Laboratory data

composition	ferroelectric Curie temperature (lab-measured) [°C]
Ba3La3Ti5Nb5O30 (tungsten-bronze type, ferroelectricity marked uncertain)	-130
BaTiO3 (unstrained)	120
K3Li2Nb5O15 (tungsten bronze type, marked as uncertain in source)	430
Pb(Zr0.44Ti0.56)0.92(Ni0.3333Sb0.6667)0.08O3 (ceramic)	263
KNbO3	426
Na4Ba2W2Nb8O30	365
K0.95Na0.05Ta0.60Nb0.40O3	10.7
BaTi0.97Sc0.03O3 (ceramic, permittivity peak at 100 kHz, oxygen-deficient (O3-δ), fine-grained)	80
Bi0.5Na0.5TiO3 (ceramic, perovskite, approximate)	290
PbFe0.5Nb0.5O3 (ceramic, perovskite, relaxor, permittivity maximum at 1 kHz)	101
KNbO3	425
Pb(Mg0.33Ta0.67)O3	-98
PbTa2O6 (orthorhombic)	265
BaTiO3 (tetragonal-cubic transition)	130
CaBi4Ti4O15 (ceramic, Aurivillius, orthorhombic, at 1 MHz, 93.4% dense)	774
Ba0.5Sr0.5TiO3 (approximate)	-50
K0.5Na0.5NbO3 (ceramic)	395
Pb0.9Sr0.1(Zn0.0667Nb0.1333Zr0.4Ti0.4)O3 (ceramic, perovskite)	226
Bi0.73Ba0.27Fe0.69Ti0.29Zn0.02O3 (ceramic, perovskite, coarse-grained, doped with 0.17 wt% MnO2)	510
KNbO3	434
Eu2(MoO4)3	180
BaTiO3 (tetragonal, approximate, to cubic paraelectric phase)	130
Bi0.5Na0.5TiO3 (film, permittivity peak at 100 kHz, sol-gel film)	330
K16.3Na8.3Ba75.4Nb175.4O526.2 (tungsten bronze)	420